Experimental results

composition & method & melting point [°C] \\
\hline
Al2TiO5 (incongruent) & experiment & 1860 \\
Rh & experiment & 1948 \\
KCuCl3 & experiment & 364 \\
KOH & experiment & 406 \\
PuB4 (incongruent) & experiment & 2050 \\
Na3ScF6 (congruent) & experiment & 885 \\
Y2Fe17 (congruent) & experiment & 1400 \\
ThS2 (Pnma) & experiment & 1915 \\
UAl2 (congruent, approximate) & experiment & 1590 \\
GdS & experiment & 2027 \\
Cd2Bi10S17 (incongruent) & experiment & 808 \\
LuCl3 (C2/m, Ce-doped, 10 mol%) & experiment & 925 \\